| compound | unit cell, experimental |
|---|---|
| NiS (β, NiAs type) | a = 3.44 Å, c = 5.35 Å |
| Co2MnGe (Fm-3m, L2_1) | a = 5.75 Å |
| Nb5Si3 (I-42m, α) | a = 6.56 Å, c = 11.88 Å |
| TmCu2In (Fm-3m, MnCu2Al type) | a = 6.54 Å |
| WC0.45 (P-31m, ε-Fe2N type, arc-melted and quenched, refined composition WC0.42) | a = 5.18 Å, c = 4.72 Å |
| HgGa6Se10 (F-43m, sphalerite, solid solution, 90 mol% Ga2Se3 in 3HgSe-Ga2Se3) | a = 5.48 Å |
| CsSnI3 (Pm-3m, cubic perovskite, 478 K) | a = 6.21 Å |
| Pb2Fe(TeO6)Cl (müllerite, trigonal) | c = 8.96 Å |
| Np (powder, α, orthorhombic, Pmcn setting, 298 K) | b = 4.89 Å |
| Rb2Ge4Se10 (monoclinic) | a = 6.83 Å, b = 11.28 Å, c = 12.45 Å |
| Yb2O2Se (P-3m1, hexagonal La2O3 type) | a = 3.76 Å, c = 6.7 Å |
| Co(NH3)5(N3)3 (orthorhombic) | a = 13 Å, b = 8.03 Å, c = 10.41 Å |